Experimental results

- Al (free-electron part only): plasma energy (experimental) 12.7 eV
- Cu (300 K): plasma energy (experimental) 8.4 eV